- Pd0.18Au0.22Ag0.6 (partial (direct) coefficient in ternary alloy, Pd as dependent component, for Au, 898 K): diffusion coefficient (experimental) 2.76e-13 cm²/s
- K0.0019Na0.9981 (polycrystal, for Na, 273 K): diffusion coefficient (experimental) 1.54e-09 cm²/s
- Cu (for Cu, 1273 K): diffusion coefficient (experimental) 2e-09 cm²/s
- La0.80Sr0.20MnO3 (oxygen tracer diffusion, for O, 973 K): diffusion coefficient (experimental) 3.1e-16 cm²/s
- Ge (for Tl, 1123 K): diffusion coefficient (experimental) 8e-13 cm²/s
- Cr2O3 (polycrystal, lattice diffusion in thermally grown oxide scale, pO2 = 10^4 Pa, for O, 1173 K): diffusion coefficient (experimental) 1.1e-17 cm²/s
- Mo (interdiffusion at pure Mo limit, for Zr, 2106 K): diffusion coefficient (experimental) 1.3e-11 cm²/s
- UO2 (effective, from in-pile release analysis, for Kr, 1429 K): diffusion coefficient (experimental) 2.1e-15 cm²/s
- MoO3 (film, CVD at 200 C, precursor/O2 ratio 1/20, as deposited, for Li): diffusion coefficient (experimental) 1.5e-13 cm²/s
- Fe0.98Co0.02 (1.98% Co, with 2.2 at% C, for C, 1273 K): diffusion coefficient (experimental) 4.3e-07 cm²/s
- Be (for Au, along c, 1053 K): diffusion coefficient (experimental) 4.4e-11 cm²/s
- Ba2YCu3O7 (oxygen-deficient composition Ba2YCu3O7-x, for O, in the basal plane, 673 K): diffusion coefficient (experimental) 3e-12 cm²/s
- Zr (P63/mmc, α, for Fe, along c, 765 K): diffusion coefficient (experimental) 2.22e-09 cm²/s
- La0.9MnO3 (ceramic, tracer, bulk lattice component, for O, 1074 K): diffusion coefficient (experimental) 1.3e-14 cm²/s
- MoO3 (film, CVD at 150 C, precursor/O2 ratio 1/28, as deposited, for Li): diffusion coefficient (experimental) 1.6e-11 cm²/s
- Fe0.96Co0.04 (3.91% Co, with 2.2 at% C, for C, 1273 K): diffusion coefficient (experimental) 4.7e-07 cm²/s